Experimental results

formula & method & ordered moment [μB] \\
\hline
Ni0.95Mn0.05 (in 20 kOe field, for Ni, 298 K) & experiment & 0.54 \\
Er (ferromagnetic c-axis component of conical spiral structure, not total moment, for Er, along c, 4.2 K) & experiment & 7.6 \\
MnO (NaCl type, rhombohedrally distorted, for Mn) & experiment & 4.7 \\
Er2Fe14BH2.58 (P42/mnm, 8j1 site, for Fe, 25 K) & experiment & 2.4 \\
Sr2IrO4 (for Ir) & experiment & 0.3 \\
Nd2Fe12Si2B (P42/mnm, 8j1 site, for Fe, 2 K) & experiment & 2.8 \\
ErRh4B4 (powder, saturated ferromagnetic moment at low temperature, for Er) & experiment & 5.6 \\
Y2Fe12.13Si1.87B (P42/mnm, 16k2 site, for Fe, 8 K) & experiment & 2.1 \\
HgCr2S4 (Fd-3m, for Cr, 4.2 K) & experiment & 2.7 \\
CaMnO3 (perovskite, 97% of Mn as Mn4+, for Mn) & experiment & 2.7 \\
Mn2P (P-62m, hexagonal, Mn II site, for Mn, 4.2 K) & experiment & 1.7 \\
LaMnO3 (perovskite, A-type, Pbnm setting, for Mn, along b) & experiment & 3.9 \\
HoCu2Ge2 (low temperature, for Ho) & experiment & 6.5 \\
Ni3Fe (chemically ordered, for Ni) & experiment & 0.62 \\
FeOF (tetragonal, for Fe) & experiment & 4.8 \\
Ho (approximate, conical structure, for Ho) & experiment & 9.7 \\
NpCo2 (polycrystal, Laves phase, field-induced ferromagnetic state above 25 kOe, for Np, 5 K) & experiment & 0.5 \\
SrRuO3 (perovskite, for Ru) & experiment & 1.4 \\
Mn3Pd5 (Cmmm, powder, orthorhombic, antiparallel to resultant Mn moment, for Pd) & experiment & 0.15 \\
FeBr2 (hexagonal, for Fe) & experiment & 4.4 \\
Rb2FeF5 (Pnma, extrapolated to low temperature, non-collinear, for Fe) & experiment & 3.4 \\
DyAlO3 (Pnma, for Dy, 1.5 K) & experiment & 8.2 \\
NiFe2O4 (Fd-3m, inverse spinel, octahedral B site, for Ni) & experiment & 2.2 \\
MnTiO3 (for Mn) & experiment & 4.6 \\